Task: give the experimental result for Mg2Al4Si5O18 (cordierite).
Answer: melting point 1471 °C

Q: What melting point has been measured for NiS2 (congruent)?
A: 1010 °C.